The valence and conduction bands of Cs2PdBr6 are separated by about 1.6 eV.

With a bandgap of 4.8 eV, CsMgI3 is a wide-gap material.